## Na2ZrSi3O9(H2O)2 (at 589 nm, gaidonnayite)
Measured results
refractive index: 1.592